Measured properties

SnO2 (film, 2.5% Mg-doped, spin-coated) | measured | work function 5.5 eV
Eu2O3 (apparent, from Richardson plot) | measured | work function 2.5 eV
K (film, bcc, layer deposited on W(111)) | measured | work function 2.1 eV
EuB6 (probably apparent work function) | measured | work function 4.9 eV
Ag ((110) face) | measured | work function 4.5 eV
Ag (film, device electrode film) | measured | work function 4.6 eV
LaB6 (polycrystal, Richardson work function, 94 to 99% dense, 1800 to 2073 K) | measured | work function 2.7 eV
ThO2 (Richardson plot value with fitted A, 2000 K) | measured | work function 3.7 eV
Co | measured | work function 4.9 eV
Al ((100) face) | measured | work function 4.3 eV
Sn (I41/amd, A5) | measured | work function 4.3 eV
Ba (approximate value) | measured | work function 2.5 eV
Co3O4 (film, polycrystalline thin film) | measured | work function 6.3 eV
Rh (Fm-3m, fcc) | measured | work function 4.7 eV
Ag (clean surface) | measured | work function 4.2 eV
HfC (1400 K) | measured | work function 3.6 eV
Sn (β, tetragonal) | measured | work function 4.4 eV
Dy2O3 (film, coating on metal, extrapolated to 0 K from linear high-temperature fit) | measured | work function 2.1 eV
Pt (approximate value) | measured | work function 5.7 eV
W (Richardson plot work function, ribbon surface tilted 5 deg off (311)) | measured | work function 4.2 eV
Sn (tetragonal) | measured | work function 4.4 eV
Pb (W0 in W = W0 + alpha T, extrapolated to 0 K) | measured | work function 4 eV
LaB6 (film, evaporated onto Re) | measured | work function 2.7 eV
W ((011) face) | measured | work function 5.3 eV